- Bi2S3 (Pnma, 298 K): standard entropy (measured) 200 J/(mol K)
- AsS (α, realgar, 298.15 K): standard entropy (measured) 64 J/(mol K)
- GaTe (C2/m, 298 K): standard entropy (measured) 85 J/(mol K)
- VC0.8 (298 K): standard entropy (measured) 28 J/(mol K)
- CuSO4(H2O)5 (P-1, chalcanthite, 298.15 K): standard entropy (measured) 300 J/(mol K)
- Pb (298.15 K): standard entropy (measured) 65 J/(mol K)
- Tl2Se (298 K): standard entropy (measured) 174 J/(mol K)
- BeCl2(H2O)4 (298 K): standard entropy (measured) 243 J/(mol K)